Values from experiment

[measured] NaCl: transverse speed of sound = 2.57 km/s
[measured] SiC: transverse speed of sound = 7.27 km/s
[measured] LiNbO3 (propagation along x, polarised perpendicular to x, about 59 deg to y, along a): transverse speed of sound = 4.0341 km/s
[measured] MgTiO3 (R-3, polycrystal, ilmenite structure): transverse speed of sound = 4.49 km/s